Laboratory data

NiSO3(H2O)6 (R3, at 546 nm, hexagonal, green Hg light, along c) by measurement -> refractive index 1.509